{"formula": "TmRh4B4", "source": "experimental", "magnetic order": "antiferromagnetic"}
{"formula": "NdMo6S8 (Chevrel phase)", "source": "experimental", "magnetic order": "antiferromagnetic"}
{"formula": "Fe2O3 (R-3c, hematite (α), canted, weak parasitic ferromagnetism)", "source": "experimental", "magnetic order": "antiferromagnetic"}
{"formula": "Dy (4.2 K)", "source": "experimental", "magnetic order": "ferromagnetic"}
{"formula": "MnSiN2 (cation-ordered)", "source": "experimental", "magnetic order": "antiferromagnetic"}
{"formula": "MnBi2Te4", "source": "experimental", "magnetic order": "antiferromagnetic"}
{"formula": "Pd3Fe (fcc)", "source": "experimental", "magnetic order": "ferromagnetic"}
{"formula": "GdGa2", "source": "experimental", "magnetic order": "antiferromagnetic"}